Experimental results

Fe | measured | shear modulus 78.45 GPa
Ca3Cr2(SiO4)3 (uvarovite) | measured | shear modulus 92 GPa
Cr (isotropic aggregate, 293 K) | measured | shear modulus 115 GPa
HgI2 (tetragonal, Hill average of single-crystal elastic constants, 293 K) | measured | shear modulus 5.85 GPa
CaMgSi2O6 (diopside, isotropic average, 298 K) | measured | shear modulus 64.9 GPa
Pt0.899Ir0.101 (298 K) | measured | shear modulus 73.4 GPa
UO2 (polycrystal, cubic, isotropic average from single-crystal data, 293 K) | measured | shear modulus 87 GPa
MgO (polycrystal, 298 K) | measured | shear modulus 129.3 GPa